Experimental results

- Ir4Lu5Si10 (tP38 (Co4Sc5Si10)): superconducting temperature (lab-measured) 3.9 K
- Ni0.3Th0.7 (D10_2): superconducting temperature (lab-measured) 1.98 K
- N0.84Ti: superconducting temperature (lab-measured) 1.2 K
- Mo0.222Re0.222Ru0.222Pd0.167Pt0.167C0.3 (fcc): superconducting temperature (lab-measured) 1.75 K
- YbBa2Cu3O7 (oxygen content approximate): superconducting temperature (lab-measured) 87 K
- Tl2Ba2CaCu2O8 (polycrystal, 2212, slightly Tl- and Ca-deficient): superconducting temperature (lab-measured) 105 K
- Cu2.5Mo6Se8 (low-temperature modification, approximate composition): superconducting temperature (lab-measured) 2 K
- Nb3Sn0.95Ga0.05 (Pm-3n, A15): superconducting temperature (lab-measured) 18.35 K
- NbN (half of normal resistance lost): superconducting temperature (lab-measured) 15 K
- Ti0.615V0.385: superconducting temperature (lab-measured) 7.07 K
- Mg0.70Zn0.15Ga0.15 (amorphous): superconducting temperature (lab-measured) 0.195 K
- Mo40Ru40P20 (amorphous): superconducting temperature (lab-measured) 5.76 K